Laboratory data

As measured, K2MoOF5(H2O) is found to have a unit cell of a = 8.53 Å, b = 8.51 Å, c = 9.11 Å.
Co(OH)2 (α) was studied experimentally, and its unit cell equals a = 3.1 Å, c = 8 Å.
Be (P63/mmc, hcp) was studied experimentally, and its unit cell equals a = 2.29 Å, c = 3.58 Å.
As measured, WRh3 (P63/mmc, ε', D019 Ni3Sn-type) is found to have a unit cell of a = 5.45 Å, c = 4.35 Å.